Laboratory data

- Ni (room temperature or 0-100 C mean): linear thermal expansion coefficient (lab-measured) 12.8 10⁻⁶/K
- Cu (20 K): linear thermal expansion coefficient (lab-measured) 0.26 10⁻⁶/K